Laboratory data

Cu2ZnSnSe4 (spike type, approximate, interdiffused interface, depends on CdS deposition, with CdS, CdS's edge is higher) | measured | size of the conduction band offset 0.6 eV
AlN ((0001) face, with GaN) | measured | size of the conduction band offset 1.5 eV
Ge (n-Ge on P-GaAs, with GaAs) | measured | size of the conduction band offset 0.11 eV
Al2O3 (film, with Al0.3Ga0.7N, Al2O3's edge is higher) | measured | size of the conduction band offset 2.1 eV
HfO2 (film, with Si) | measured | size of the conduction band offset 1.5 eV
In0.49Ga0.51P (disordered InGaP, lattice-matched, with GaAs, In0.49Ga0.51P's edge is higher) | measured | size of the conduction band offset 0.22 eV
SiO2 (amorphous, approximate, with Si, SiO2's edge is higher) | measured | size of the conduction band offset 3 eV
Si (barrier for electrons from Si conduction band into amorphous SiO2 gate oxide, with SiO2, SiO2's edge is higher) | measured | size of the conduction band offset 3.1 eV